{"formula": "Sb (sIII, 298.15 K)", "source": "experimental", "heat capacity [J/(mol K)]": 25.2}
{"formula": "GaAs (273.2 K)", "source": "experimental", "heat capacity [J/(mol K)]": 45.86}
{"formula": "Al (mean over range, 273 to 373 K)", "source": "experimental", "heat capacity [J/(mol K)]": 23.9}
{"formula": "SrS (99.16% pure, 0.83% SrSO4, 298.15 K)", "source": "experimental", "heat capacity [J/(mol K)]": 48.7}
{"formula": "As (stable grey form, rhombohedral)", "source": "experimental", "heat capacity [J/(mol K)]": 24.7}
{"formula": "Zr (298 to 373 K)", "source": "experimental", "heat capacity [J/(mol K)]": 26.5}
{"formula": "Fe (average value)", "source": "experimental", "heat capacity [J/(mol K)]": 25.1}
{"formula": "TlI (298.15 K)", "source": "experimental", "heat capacity [J/(mol K)]": 52.5}
{"formula": "GeO2 (cII (low-temperature form), 298.15 K)", "source": "experimental", "heat capacity [J/(mol K)]": 50.166}
{"formula": "Zn (hot-rolled, 298 K)", "source": "experimental", "heat capacity [J/(mol K)]": 25.7}
{"formula": "Al2O3 (sapphire, lightly Ti-doped (Ti:sapphire))", "source": "experimental", "heat capacity [J/(mol K)]": 77}
{"formula": "Al (273 K)", "source": "experimental", "heat capacity [J/(mol K)]": 23.79}
{"formula": "Mg", "source": "experimental", "heat capacity [J/(mol K)]": 25.41}
{"formula": "SbOCl (P21/c, 298 K)", "source": "experimental", "heat capacity [J/(mol K)]": 74.5}
{"formula": "Al2O3 (ceramic, approximate)", "source": "experimental", "heat capacity [J/(mol K)]": 80}
{"formula": "Zr (α, 298 K)", "source": "experimental", "heat capacity [J/(mol K)]": 25.36}
{"formula": "Na", "source": "experimental", "heat capacity [J/(mol K)]": 28.74}
{"formula": "Ag (mean over 0-100 C, 273 to 373 K)", "source": "experimental", "heat capacity [J/(mol K)]": 25.2}
{"formula": "EuCl3", "source": "experimental", "heat capacity [J/(mol K)]": 96.7}
{"formula": "Sn (β (white), 298 K)", "source": "experimental", "heat capacity [J/(mol K)]": 26.9}
{"formula": "UO2 (298 K)", "source": "experimental", "heat capacity [J/(mol K)]": 67.5}
{"formula": "P (α, white, 298.15 K)", "source": "experimental", "heat capacity [J/(mol K)]": 23.84}
{"formula": "CaCO3 (R-3c, calcite, mean over 0-100 C, 273 to 373 K)", "source": "experimental", "heat capacity [J/(mol K)]": 83.95}
{"formula": "Nb", "source": "experimental", "heat capacity [J/(mol K)]": 25.28}